Experiment gives CsCrP2O7 a monoclinic angle β of 105 °.
Experiment gives Sn2P2Se6 (monoclinic) a monoclinic angle β of 124.77 °.
Experiments find that CsPO3 (room-temperature form) has a monoclinic angle β of 83 °.
Experiment gives Pr(OH)2Cl (1s monoclinic) a monoclinic angle β of 113.42 °.
Experiment gives DyCl3 (AlCl3 type, 298 K) a monoclinic angle β of 111.2 °.
Experiment gives Fe(UO2)2(PO4)2(H2O)8 (bassetite) a monoclinic angle β of 90.5 °.
Experiment gives BaIrO3 (polycrystal, monoclinic) a monoclinic angle β of 103.27 °.
Experiment gives CaTi0.87Al0.09Fe0.02SiO5 (titanite, natural, annealed at 1000 C; composition analysed before annealing, 298 K) a monoclinic angle β of 113.79 °.